Values from experiment

Task: give the experimental result for CoPt3.
Answer: saturation magnetisation 0.377 T

Task: give the experimental result for Fe (approximate, near saturation at about 50 Oe, 298 K).
Answer: saturation magnetisation 2.136 T

Task: give the experimental result for Co (film, 5 nm film on GaAs(001)).
Answer: saturation magnetisation 1.651 T

Q: What saturation magnetisation has been measured for Fe78B13Si9 (amorphous)?
A: 1.56 T.

Q: What saturation magnetisation has been measured for Fe0.532Ni0.468?
A: 1.55 T.

Task: give the experimental result for Y3Fe5O12 (garnet, 295 K).
Answer: saturation magnetisation 0.18 T

Task: give the experimental result for FeNi (P4/mmm, L10 (tetrataenite), 300 K).
Answer: saturation magnetisation 1.45 T

Q: What saturation magnetisation has been measured for Ni (saturation at absolute zero, 0 K)?
A: 0.653 T.

Task: give the experimental result for EuFeO3 (weak ferromagnetism of canted antiferromagnet, along easy axis, along c, 298 K).
Answer: saturation magnetisation 0.0083 T

Q: What saturation magnetisation has been measured for Yb2.3Pr0.7Fe4GaO12 (film)?
A: 0.026 T.

Q: What saturation magnetisation has been measured for Ni0.7035Fe0.1479Cu0.1486?
A: 0.75 T.

Task: give the experimental result for La0.7Sr0.3MnO3 (perovskite).
Answer: saturation magnetisation 0.781 T

Task: give the experimental result for Fe0.65Co0.35 (298 K).
Answer: saturation magnetisation 2.43 T

Task: give the experimental result for Fe2.99O4 (film, high-field value, approximate, polycrystalline film).
Answer: saturation magnetisation 0.616 T

Task: give the experimental result for Ni79.5Mo2.5Fe18.0.
Answer: saturation magnetisation 0.867 T

Task: give the experimental result for Y1.5Eu1.5Al0.7Fe4.3O12 (Ia-3d, film, garnet, LPE epitaxial film on {111} Gd3Ga5O12).
Answer: saturation magnetisation 0.0475 T

Q: What saturation magnetisation has been measured for Ni (Fm-3m, fcc, 288 K)?
A: 0.6083 T.

Task: give the experimental result for Fe2O3 (R-3c, α (hematite, corundum type), weak moment of canted antiferromagnet).
Answer: saturation magnetisation 0.00314 T

Q: What saturation magnetisation has been measured for Fe (purified, 99.98% Fe)?
A: 2.158 T.

Task: give the experimental result for MnFe2O4 (Fd-3m, inverse spinel).
Answer: saturation magnetisation 0.519 T

Q: What saturation magnetisation has been measured for MnFe2O4 (298 K)?
A: 0.503 T.

Task: give the experimental result for Co0.81Cr0.19 (P63/mmc, film, hcp, sputtered, 200 nm thick, on Ge/SiO2/Si, 298 K).
Answer: saturation magnetisation 0.628 T

Task: give the experimental result for Co (P63/mmc, hcp, 0 K).
Answer: saturation magnetisation 1.81 T

Task: give the experimental result for Fe.
Answer: saturation magnetisation 2.124 T

Task: give the experimental result for Bi0.4Ca2.6Fe3.45V1.3In0.25O12 (garnet, 293 K).
Answer: saturation magnetisation 0.008 T

Q: What saturation magnetisation has been measured for Sm0.95Yb2.05Ga1Fe4O12 (Ia-3d, film, garnet, 3.2 um thick film)?
A: 0.032 T.

Q: What saturation magnetisation has been measured for Ni0.5Fe0.5 (film, ultrathin films on Si(100), from thickness dependence of resonance field)?
A: 1.32 T.

Task: give the experimental result for La0.7Ca0.3MnO3 (film, approximate, 25 nm thick film on SrTiO3 (001), 10 K).
Answer: saturation magnetisation 0.503 T

Q: What saturation magnetisation has been measured for Ba2Co2Fe12O22 (Y-type, 298 K)?
A: 0.2325 T.

Q: What saturation magnetisation has been measured for Fe (Im-3m, film, bcc, typical value, oblique incidence evaporated)?
A: 2.011 T.

Task: give the experimental result for Eu0.7Y2.3Ga1.2Fe3.8O12 (film, garnet, approximate value, LPE-grown film).
Answer: saturation magnetisation 0.01 T

Task: give the experimental result for In0.975Cr0.025N (film, wurtzite, film contains large voids).
Answer: saturation magnetisation 0.0088 T